Measured properties

[measured] AlPO4(H2O)2 (at 589 nm, variscite, least principal value): refractive index = 1.6
[measured] CaTiSiO5 (at 589 nm, sphene, middle principal value): refractive index = 1.9
[measured] GaAs (at 476.9 nm): refractive index = 4.5
[measured] NH4H2PO4 (typical value, along c): refractive index = 1.5